Experimental results

As measured, InAs2S3Te (incongruent) is found to have a melting point of 325 °C.